| Compound | E_g (eV) |
|---|---|
| CsF | 9.9 |
| Cs2Nb4O11 | 3.7 |